Measured properties

compound, source, Young's modulus [GPa]
Pt, measured, 163.77